Measured properties

Experiment gives Fe83B17 (amorphous, first peak of radial distribution function, for Fe-Fe) a bond length of 2.573 Å. Experiments find that HfS3 (P21/m, ZrSe3 type, variant A, shortest metal-chalcogen distance, for Hf-S) has a bond length of 2.588 Å. Experiment gives H5IO6 (five of the six I-O bonds; the sixth is shorter, for I-O) a bond length of 1.88 Å. Experiments find that Ba2BiInSe5 (Cmc21, for Ba-Se, 293 K) has a bond length of 3.276 Å.